Fe80P14B6 (amorphous) | measured | saturation magnetostriction 26 10⁻⁶
MgFe2O4 (spinel, along [111]) | measured | saturation magnetostriction -1 10⁻⁶
MnFe2O4 (along [111]) | measured | saturation magnetostriction 6.5 10⁻⁶
Fe83Ga17 (polycrystal, <001>-textured rod, along rod axis, as directionally solidified, no prestress) | measured | saturation magnetostriction 188 10⁻⁶
Fe72.8Ga27.2 (value is (3/2) lambda100, not lambda100, along [100], 298 K) | measured | saturation magnetostriction 350 10⁻⁶
Fe0.81Ga0.19 (polycrystal, A2, directionally grown rod, 240 mm/h, along rod axis, weak <001> texture, 74.1 MPa compressive prestress) | measured | saturation magnetostriction 115 10⁻⁶
Yb3Fe5O12 (Ia-3d, garnet, along [100], 1.5 K) | measured | saturation magnetostriction 97 10⁻⁶
Y2Co17 (polycrystal, value is 3/2 lambda_s, not lambda_s, 298 K) | measured | saturation magnetostriction 120 10⁻⁶
Fe0.362Co0.638 | measured | saturation magnetostriction 90 10⁻⁶
Ni0.386Fe0.614 (furnace cooled, more nearly disordered, along [100], 298 K) | measured | saturation magnetostriction -9.5 10⁻⁶
Ni0.955Co0.045 (composition printed as Ni-4.5% Co) | measured | saturation magnetostriction -33 10⁻⁶
Fe3O4 (polycrystal, cubic) | measured | saturation magnetostriction 40 10⁻⁶
Ni (purity >98%) | measured | saturation magnetostriction -33 10⁻⁶
Fe7S8 (C2/c, monoclinic pyrrhotite, approximate) | measured | saturation magnetostriction 10 10⁻⁶
Tb3Fe5O12 (Ia-3d, garnet, in a field of 2000 kA/m, along [100], 4.2 K) | measured | saturation magnetostriction 1200 10⁻⁶
Eu3Fe5O12 (along [111], 298 K) | measured | saturation magnetostriction 2 10⁻⁶
Fe67Co18B15 (amorphous, approximate, metallic glass) | measured | saturation magnetostriction 35 10⁻⁶
Bi0.5Ca2.5Fe3.75V1.25O12 (along [111], 300 K) | measured | saturation magnetostriction -1.2 10⁻⁶
Fe80B20 (amorphous) | measured | saturation magnetostriction 45 10⁻⁶
Fe78Si9B13 (amorphous) | measured | saturation magnetostriction 30 10⁻⁶
Fe79Ga20.9C0.1 (value is (3/2) lambda100, rapidly cooled, along [100]) | measured | saturation magnetostriction 432 10⁻⁶
Fe0.81Ga0.19 (polycrystal, directionally grown rod, 50 mm from start, along rod axis, strong <001> texture, 60 MPa compressive prestress) | measured | saturation magnetostriction 305 10⁻⁶
Ti0.18Fe2.82O4 (spinel, along [111], 80 K) | measured | saturation magnetostriction 86 10⁻⁶
Fe62Co19Ga19 (film, on Si(100), (110) textured) | measured | saturation magnetostriction 90 10⁻⁶
Co77Ni13Fe9B1 (film, fcc, electroless-deposited) | measured | saturation magnetostriction 2 10⁻⁶
Fe (electromagnetic soft iron) | measured | saturation magnetostriction -7 10⁻⁶
Y1.2Lu0.5Sm0.4Ca0.9Ge0.9Fe4.1O12 (Ia-3d, film, garnet, along [111]) | measured | saturation magnetostriction -1.9 10⁻⁶
Fe (300 K) | measured | saturation magnetostriction -9 10⁻⁶
Ni87.9Co0.5Mn11.4 (polycrystal, slowly cooled, ordered, 290 K) | measured | saturation magnetostriction -8 10⁻⁶
Eu3Fe5O12 (garnet, along [111], 298 K) | measured | saturation magnetostriction 1.8 10⁻⁶
Co1.1Fe1.9O4 (spinel, along [100], 298 K) | measured | saturation magnetostriction -250 10⁻⁶
Fe0.81Ga0.19 (polycrystal, A2, directionally grown rod, 720 mm/h, along rod axis, medium <001> texture, 46.3 MPa compressive prestress) | measured | saturation magnetostriction 250 10⁻⁶